Values from experiment

PrB4 by measurement -> magnetic order ferromagnetic
Fe7S8 (monoclinic 4c pyrrhotite, nominal composition, variable stoichiometry) by measurement -> magnetic order ferrimagnetic